Measured properties

Researchers measured Os and found that its Poisson's ratio is 0.25.

Researchers measured SnSe (Pnma, α) and found that its Poisson's ratio is 0.22.

When MnO (isotropic aggregate average, 500 K) is measured, the Poisson's ratio is 0.31.

When LiF (treated as isotropic solid) is measured, the Poisson's ratio is 0.19.